Values from experiment

As measured, Si3N4 (whisker, along its axis) is found to have a Young's modulus of 380 GPa.
Cu50Ti50 (amorphous) was studied experimentally, and its Young's modulus equals 99 GPa.
As measured, BeO (ceramic, substrate ceramic) is found to have a Young's modulus of 314 GPa.
As measured, Mg70Ca10Al20 (amorphous, melt-spun ribbon) is found to have a Young's modulus of 35 GPa.
TiFe0.125Co0.875Sb0.875Sn0.125 (polycrystal) was studied experimentally, and its Young's modulus equals 192 GPa.
Gd3Sc2Ga3O12 was studied experimentally, and its Young's modulus equals 212 GPa.
Cu (polycrystal, annealed, oxygen-free high-conductivity copper) was studied experimentally, and its Young's modulus equals 115 GPa.
Be (polycrystal, 298 K) was studied experimentally, and its Young's modulus equals 303 GPa.
As measured, C (diamond, natural) is found to have a Young's modulus of 1080 GPa.
Au (polycrystal, cast, 99.995 wt% Au) was studied experimentally, and its Young's modulus equals 78 GPa.
Ti (polycrystal, commercially pure grade 1, annealed) was studied experimentally, and its Young's modulus equals 100 GPa.
As measured, SiC (polycrystal, β, constituent phase in melt-infiltrated SiC/SiC composite, 297 K) is found to have a Young's modulus of 425 GPa.
As measured, Sb (rhombohedral) is found to have a Young's modulus of 77 GPa.
As measured, TiNi is found to have a Young's modulus of 82 GPa.
Al (commercial wire, typical value) was studied experimentally, and its Young's modulus equals 70 GPa.
As measured, Ag (polycrystal, polycrystalline average) is found to have a Young's modulus of 80 GPa.
Si3N4 (ceramic, β) was studied experimentally, and its Young's modulus equals 290 GPa.
AlN (ceramic, 99.9% purity, zero open porosity) was studied experimentally, and its Young's modulus equals 300 GPa.
As measured, C (film, diamond, ultrananocrystalline, 2-5 nm grains) is found to have a Young's modulus of 980 GPa.
As measured, Tb (hexagonal, 298 K) is found to have a Young's modulus of 58 GPa.
As measured, GaP (computed from single-crystal stiffnesses, along [111]) is found to have a Young's modulus of 167 GPa.
SiO2 (amorphous, fused silica, Corning code 7940 glass) was studied experimentally, and its Young's modulus equals 72 GPa.
As measured, Al (film, sputtered, 0.8 um thick) is found to have a Young's modulus of 69 GPa.
As measured, Pb (423 K) is found to have a Young's modulus of 18 GPa.
B4C (whisker, along its axis) was studied experimentally, and its Young's modulus equals 450 GPa.
Si (film, undoped polysilicon, polished, 20 nm indentation depth, 298 K) was studied experimentally, and its Young's modulus equals 175 GPa.
As measured, ZrC0.94 (preferred value) is found to have a Young's modulus of 407 GPa.
SiC (ceramic, direct sintered, density 3.147 g/cm3) was studied experimentally, and its Young's modulus equals 427 GPa.
As measured, Cu (engineering copper, average value) is found to have a Young's modulus of 117 GPa.
Ir (polycrystal, 298 K) was studied experimentally, and its Young's modulus equals 561 GPa.
As measured, Rh (Fm-3m, fcc, annealed, 298 K) is found to have a Young's modulus of 380 GPa.
Pd77.5Cu6Si16.5 (amorphous, 298 K) was studied experimentally, and its Young's modulus equals 87 GPa.